Values from experiment

Experiments find that Fe0.94Co0.06 (Im-3m, film, bcc, 12 nm epitaxial film on GaAs(001), annealed at 300 C) has a magnetic anisotropy constant of 0.039 MJ/m³.
Experiments find that Y3Fe5O12 (K1, doped with 0.17 wt% Ru, no Zn, 77 K) has a magnetic anisotropy constant of 0.016 MJ/m³.
Experiment gives Gd2Co14B (effective K1, 298 K) a magnetic anisotropy constant of -1.3 MJ/m³.
Experiment gives Fe2O3 (film, γ, single-crystal (001) film) a magnetic anisotropy constant of -0.0046 MJ/m³.